Values from experiment

formula & method & unit cell \\
\hline
K2Pd(OH)6 (R-3) & experiment & a = 6.38 Å, c = 12.74 Å \\
(NH4)Al(SO4)2(H2O)12 (Pa-3, α-alum) & experiment & a = 12.22 Å \\
Ti39Mn50V5Zr6 (P63/mmc, C14 Laves) & experiment & a = 4.94 Å, c = 8.07 Å \\
Ta2O5 (β, orthorhombic) & experiment & c = 3.89 Å \\
U (α (A20), 293 K) & experiment & a = 2.858 Å, b = 5.88 Å, c = 4.955 Å \\
ThNiIn (P-62m, Fe2P type, along c) & experiment & c = 4.117 Å \\
YBa2Cu3O6.2F0.54 (powder, orthorhombic) & experiment & a = 3.827 Å, b = 3.884 Å, c = 11.673 Å \\
KNO3 (oP20) & experiment & a = 5.41 Å \\
EuBr2 (SrBr2 type) & experiment & a = 11.574 Å, c = 7.098 Å \\
Fe2B (tetragonal) & experiment & c = 4.24 Å \\
Al2TiO5 (pseudobrookite, Cmcm setting, 793 K) & experiment & a = 3.582 Å, b = 9.472 Å, c = 9.726 Å \\
MgHBO3 (szaibelyite) & experiment & a = 10.42 Å, b = 25.05 Å, c = 3.14 Å \\
Ce1.1208Fe4B4 (P42/n, commensurate superstructure cell, 298 K) & experiment & c = 129.04 Å \\
SiO2 (P6322, LHP tridymite, high-temperature phase, listed with 400 C) & experiment & a = 5.05 Å, c = 8.26 Å \\
HBO2 (clinometaborite) & experiment & a = 7.127 Å, b = 8.842 Å, c = 6.773 Å \\
ErI3 (hexagonal) & experiment & a = 7.451 Å, c = 20.78 Å \\
Cs (bcc) & experiment & a = 6.05 Å \\
InGd3C (Pm-3m, cubic antiperovskite) & experiment & a = 4.953 Å \\
K2GeF6 (hexagonal) & experiment & a = 5.62 Å, c = 4.65 Å \\
Cs(UO2)(NbO4) & experiment & a = 7.43 Å, b = 8.7 Å, c = 10.668 Å \\
Ce4As3 (I-43d, anti-Th3P4 type) & experiment & a = 9.053 Å \\
RhBiSe (pyrite-type derivative, ordered, 298 K) & experiment & a = 6.283 Å \\
NaSr(PO4)(H2O)9 (P213, nastrophite) & experiment & a = 10.559 Å \\
Ti (α, hcp) & experiment & a = 2.95 Å \\
AlAsO4 (trigonal (alarsite)) & experiment & a = 5.031 Å, c = 11.226 Å \\
GdNa3(P3O9)2(H2O)9 (R-3c) & experiment & a = 30.99 Å, c = 13.007 Å \\
CuInGeS4 (tetragonal) & experiment & c = 10.04 Å \\
Ba8Ga16Ge30 (clathrate type I, n-type, 298 K) & experiment & a = 10.783 Å \\
Ca2Al4Si4O15(OH)2(H2O)4 (partheite) & experiment & b = 8.78 Å \\
OsSbS (arsenopyrite type, 298 K) & experiment & c = 6.22 Å \\
TlTiF4 & experiment & a = 5.478 Å, b = 5.384 Å, c = 12.85 Å \\
YB22C2N (R-3m, 12R) & experiment & a = 5.623 Å, c = 44.785 Å \\